Experimental results

Experiments find that Ar (fcc, approximate, temperature dependent) has a Debye temperature of 85 K.

Experiments find that Ti0.75Nb0.25 (calorimetric) has a Debye temperature of 268 K.

Experiments find that Os (at 0 K, normal state, calorimetric) has a Debye temperature of 467 K.

Experiments find that Pt (for T near half the Debye temperature, calorimetric) has a Debye temperature of 225 K.

Experiments find that TiC has a Debye temperature of 923 K.

Experiments find that Pb (fitted to heat capacity curve, calorimetric) has a Debye temperature of 88 K.

Experiments find that Sn (β (white), 298 K) has a Debye temperature of 170 K.

Experiments find that HfCo2 (elastic) has a Debye temperature of 368 K.

Experiments find that C (diamond, fit to entire heat capacity curve, calorimetric) has a Debye temperature of 1860 K.

Experiment gives Be (mostly from very low temperature heat capacity, calorimetric) a Debye temperature of 1440 K.

Experiments find that Ne (solid, from heat capacity at T near half the Debye temperature, calorimetric) has a Debye temperature of 60 K.

Experiments find that Hg (solid, best fit of Debye curve to heat capacity over the range, calorimetric, 31 to 232 K) has a Debye temperature of 97 K.

Experiment gives Ti0.99Rh0.01 (hexagonal, calorimetric) a Debye temperature of 385 K.

Experiments find that Ir (bulk value, listed beside LEED surface values) has a Debye temperature of 285 K.

Experiment gives Na a Debye temperature of 158 K.

Experiment gives (ZrO2)0.88(Y2O3)0.12 (Fm-3m, fluorite, Hill average from single-crystal constants, elastic, 298 K) a Debye temperature of 581.9 K.